Measured properties

composition & method & thermal conductivity [W/(m K)] \\
\hline
Al6Si2O13 (ceramic, mullite, high-purity sintered body, 3.12 g/cm3) & experiment & 5.2 \\
Mg (hcp) & experiment & 159.1 \\